ErPd2Sn has no band gap: it is a metal. The band gap of Li2SrSnS4 is 3.1 eV.